Measured properties

Th | measured | shear modulus 27.8 GPa
Au | measured | shear modulus 28 GPa
Er (P63/mmc, A3 (hcp)) | measured | shear modulus 29.62 GPa
Cu (polycrystal, 298 K) | measured | shear modulus 49.25 GPa